Experimental results

Task: give the experimental result for GaSb (along [111], 298 K).
Answer: Young's modulus 103.3 GPa

Q: What Young's modulus has been measured for B4C (ceramic, extrapolated to zero porosity, 298 K)?
A: 470 GPa.

Task: give the experimental result for Pt (unannealed, 258 K).
Answer: Young's modulus 159.1 GPa

Task: give the experimental result for LiYF4.
Answer: Young's modulus 75 GPa

Task: give the experimental result for Ir (annealed).
Answer: Young's modulus 524 GPa

Q: What Young's modulus has been measured for Si3N4 (amorphous, film, LPCVD film, deposited at 790 C, tensile stress 1 GPa)?
A: 290 GPa.

Task: give the experimental result for RbF (Fm-3m, polycrystal, NaCl structure, Voigt-Reuss-Hill average of single-crystal constants, 298 K).
Answer: Young's modulus 33.35 GPa

Task: give the experimental result for Ta (bcc).
Answer: Young's modulus 187 GPa